{"formula": "SnS2 (film, hexagonal, direct-allowed plot, 1700 nm thick film, Tauc plot)", "source": "experimental", "optical gap [eV]": 2.44}
{"formula": "SiC (F-43m, 3C, excitonic energy gap, wavelength-modulated absorption, 2 K)", "source": "experimental", "optical gap [eV]": 2.39}